Reported measurements

formula, source, magnetic order
"Ba2CoGe2O7 (P-421m, melilite)", experimental, antiferromagnetic
Cs2FeBr5(H2O) (Pnma), experimental, antiferromagnetic